[measured] La2O3 (3d5/2, for La): core-level binding energy = 834.4 eV
[measured] ZnO (film, O 1s, C 1s reference at 284.6 eV, Zn-rich sputtered film, for O): core-level binding energy = 529.9 eV